Reported measurements

Researchers measured Be(OH)2 (β, 298 K) and found that its heat capacity is 16 cal/(mol K). Researchers measured Mg(VO3)2 (298 K) and found that its heat capacity is 39 cal/(mol K). When MnCl2 (291 K) is measured, the heat capacity is 18 cal/(mol K). Researchers measured Li2BeF4 (298 K) and found that its heat capacity is 32 cal/(mol K). When PbB2O4 (constant value given for the temperature range, 288 to 371 K) is measured, the heat capacity is 26 cal/(mol K). Researchers measured Th (298 K) and found that its heat capacity is 6.3 cal/(mol K). Researchers measured MgO (periclase, macrocrystalline, 298 K) and found that its heat capacity is 8.9 cal/(mol K). Researchers measured Be (approximate value, ordinary temperature, 298 K) and found that its heat capacity is 3.7 cal/(mol K).